Reported measurements

- RbAg4I5 (for Ag, 298 to 423 K): activation energy of diffusion (experimental) 2 kcal/mol
- ZnFe2O4 (for Fe): activation energy of diffusion (experimental) 85 kcal/mol
- Cu (for Ag, 728 to 1337 K): activation energy of diffusion (experimental) 46.6 kcal/mol
- Nb0.98U0.02 (γ, chemical interdiffusion, for Nb, 1773 to 1923 K): activation energy of diffusion (experimental) 148.9 kcal/mol
- Tl (beta, for Tl, 503 to 553 K): activation energy of diffusion (experimental) 20.7 kcal/mol
- Pb (for Pb): activation energy of diffusion (experimental) 27 kcal/mol
- Pd0.5Ag0.5 (foil not annealed, for H): activation energy of diffusion (experimental) 7.8 kcal/mol
- Cu (Fm-3m, fcc, for Cu): activation energy of diffusion (experimental) 47.1 kcal/mol
- Zn0.9915Ag0.0085 (for Zn, in the basal plane, 618 to 693 K): activation energy of diffusion (experimental) 23.13 kcal/mol